Reported measurements

In the laboratory, NdFeO3 (orthorhombically distorted perovskite) shows a saturation magnetisation of 0.0062 T. According to lab measurements, MnBi (298 K) has a saturation magnetisation of 0.73 T.